Ti (P63/mmc, α-hcp, along c) | measured | unit cell c = 4.683 Å
CuLa3SiS7 (hexagonal) | measured | unit cell c = 5.755 Å
MnGeO3 (R-3, ilmenite, high-pressure phase) | measured | unit cell c = 14.32 Å
Mn2TiO4 (Fd-3m, spinel) | measured | unit cell a = 8.67 Å
SnTe (Fm-3m, NaCl type (B1)) | measured | unit cell a = 6.285 Å
NdCrO3 (orthorhombic) | measured | unit cell a = 5.425 Å, b = 5.478 Å, c = 7.694 Å
Li4MnSn2Se7 (monoclinic) | measured | unit cell a = 18.126 Å, b = 7.221 Å, c = 10.74 Å
Ti (Im-3m, beta, bcc (W type), above 900 C) | measured | unit cell a = 3.307 Å